Q: What Young's modulus has been measured for Al2O3 (R-3c, sapphire, along 45 deg to c)?
A: 352 GPa.

Task: give the experimental result for SiC (ceramic, substrate ceramic).
Answer: Young's modulus 400 GPa

Task: give the experimental result for Cu (polycrystal, cold-rolled then recrystallized textured sheet, in sheet plane, along 90 deg to rolling direction).
Answer: Young's modulus 65.5 GPa

Q: What Young's modulus has been measured for Au (293 K)?
A: 82 GPa.